Ni₃Ga is a metallic conductor, and has no forbidden gap. It takes about 9.8 eV to lift an electron across the forbidden gap of gallium(III) fluoride (GaF₃).